According to lab measurements, C (diamond, density-of-states, 300 K) has a hole mass of 0.75 m_e.
In the laboratory, Si (density-of-states (averaged over bands)) shows a hole mass of 0.56 m_e.
According to lab measurements, ZnSe has a hole mass of 0.78 m_e.
In the laboratory, CdS (A valence band, in the basal plane, 298 K) shows a hole mass of 0.7 m_e.